Reported measurements

## CsH3(SeO3)2 (tensor component 33, at 100 kHz, 273 K)
Lab-measured results
static permittivity: 12

## Al2O3 (ceramic, 99.5% alumina, at 1 GHz)
Lab-measured results
static permittivity: 9.8

## K0.5Na0.5NbO3 (film, at 10 or 100 kHz)
Lab-measured results
static permittivity: 185

## ZnO (P63mc, film, wurtzite, along c)
Lab-measured results
static permittivity: 8.6

## CuCl (F-43m, zincblende, clamped (constant strain))
Lab-measured results
static permittivity: 8.3

## MgCO3 (at 0.2 MHz, 291 K)
Lab-measured results
static permittivity: 8.1

## BaTiO3 (tetragonal, clamped, along c)
Lab-measured results
static permittivity: 56

## (NH4)2SO4 (along b, 298 K)
Lab-measured results
static permittivity: 9

## SbSI (283 K)
Lab-measured results
static permittivity: 2500

## KCl (sylvite)
Lab-measured results
static permittivity: 4.8

## LiNbO3 (along polar axis)
Lab-measured results
static permittivity: 28

## Bi1.92Ca0.08Zn0.64Nb1.36O7 (ceramic, microwave frequency)
Lab-measured results
static permittivity: 76

## Al2O3 (film, approximate, gate dielectric)
Lab-measured results
static permittivity: 10

## Ba0.45Sr0.55ZrO3 (ceramic, at 1.6 kHz, 293 K)
Lab-measured results
static permittivity: 38

## MgO (Fm-3m, ceramic, rock-salt, at 1 MHz, 293 K)
Lab-measured results
static permittivity: 9.1

## BaTiO3 (ceramic, 95% dense, 4 um grains, 303 K)
Lab-measured results
static permittivity: 2890

## Pb3Fe2WO9 (ceramic, small-signal, approximate, 298 K)
Lab-measured results
static permittivity: 2000

## BaTiO3 (ceramic, poled piezoelectric ceramic)
Lab-measured results
static permittivity: 1900

## Si3N4 (ceramic, at MHz, >99% pure)
Lab-measured results
static permittivity: 9.2

## CePO4 (monazite, natural mineral)
Lab-measured results
static permittivity: 8

## KI (at 1 kHz, 293 K)
Lab-measured results
static permittivity: 5.1

## LiIO3 (in the basal plane)
Lab-measured results
static permittivity: 8

## SnSe (along b, 298 K)
Lab-measured results
static permittivity: 62

## LiF (cubic)
Lab-measured results
static permittivity: 8.9